Al2Si2O5(OH)4(H2O)2 (halloysite) | lab-measured | unit cell a = 5.13 Å, b = 8.9 Å
Tl12Al12Si12O48 (Pm-3m, zeolite A, dehydrated) | lab-measured | unit cell a = 12.18 Å
Mn0.195Pd0.805 | lab-measured | unit cell a = 3.87 Å
NpI3 (orthorhombic) | lab-measured | unit cell a = 14 Å, b = 4.29 Å, c = 9.93 Å
Sm1.85Ce0.15CuO4 (I4/mmm, T', slightly oxygen deficient (O4-y)) | lab-measured | unit cell a = 3.922 Å, c = 11.909 Å
LaCo5 (P6/mmm, CaCu5 type) | lab-measured | unit cell c = 3.97 Å
Fe2N (ζ (orthorhombic)) | lab-measured | unit cell a = 5.53 Å, c = 4.42 Å
Al2Cu (θ' (tetragonal), semicoherent precipitate in Al-Cu alloy) | lab-measured | unit cell a = 4.05 Å, c = 5.8 Å
BiY0.95Eu0.05InNbO7 (Fd-3m, powder, cubic pyrochlore, 298 K) | lab-measured | unit cell a = 10.568 Å
Sr2MnO3.5 (oxygen vacancies ordered, 300 K) | lab-measured | unit cell a = 6.852 Å, b = 10.813 Å, c = 10.807 Å
NaBiSe2 (Fm-3m, disordered NaCl type) | lab-measured | unit cell a = 5.852 Å
RbOH (α, TlI type (B33)) | lab-measured | unit cell a = 4.15 Å, b = 4.3 Å, c = 12.2 Å
Ca3InN (cubic) | lab-measured | unit cell a = 4.986 Å
Ti0.318Fe0.242Al0.440 (298 K) | lab-measured | unit cell a = 12.04 Å
KFeF4 (phase III, Pmcn setting, 295 K) | lab-measured | unit cell a = 7.64 Å, b = 7.81 Å, c = 12.33 Å
Zr (Im-3m, bcc, high-temperature phase, above 862 C) | lab-measured | unit cell a = 3.609 Å
ThSiO4 (huttonite) | lab-measured | unit cell a = 6.8 Å, b = 6.96 Å, c = 6.54 Å
KAl3Si3O10(OH)2 (muscovite 2M1) | lab-measured | unit cell a = 5.203 Å, b = 8.995 Å, c = 20.03 Å
SiO2 (high tridymite, orthorhombic, 473 K) | lab-measured | unit cell a = 8.74 Å, b = 5.05 Å, c = 8.24 Å
Pr(OH)MoO4 (monoclinic) | lab-measured | unit cell a = 5.37 Å, b = 12.57 Å, c = 6.85 Å
Cs2RhF6 (powder, hexagonal) | lab-measured | unit cell a = 6.28 Å, c = 10.11 Å
Na2Zn(SO4)2(H2O)4 (changoite) | lab-measured | unit cell a = 11.077 Å, b = 8.249 Å, c = 5.532 Å
ZrC0.80 (Fm-3m, NaCl type, 296 K) | lab-measured | unit cell a = 4.698 Å
Ba2In2O5 (Pm-3m, cubic perovskite, oxygen-vacancy disordered, high-temperature phase, above 1040 C) | lab-measured | unit cell a = 4.274 Å